Values from experiment

composition	unit cell (lab-measured)
PrCo2B2C (298 K)	a = 3.62 Å, c = 10.35 Å